Measured properties

Experiment gives CsNO3 (at 589 nm, along c, 298 K) a refractive index of 1.6.
Experiments find that Al(OH)3 (at 589 nm, bayerite) has a refractive index of 1.6.
Experiment gives GaAs (at 193 nm, 298 K) a refractive index of 1.4.
Experiment gives Mg5(CO3)4(OH)2(H2O)4 (P21/c, at 589 nm, hydromagnesite, least principal value) a refractive index of 1.5.
Experiment gives K2SO4 (at 656 nm, orthorhombic, greatest principal value) a refractive index of 1.5.
Experiments find that KI (at 1014 nm, 293 K) has a refractive index of 1.6.
Experiment gives Al6(PO4)5(OH)3(H2O)23 (at 589 nm, vashegyite, middle principal value) a refractive index of 1.5.
Experiment gives BN (at 1.22e+06 nm, millimetre-wave) a refractive index of 2.1.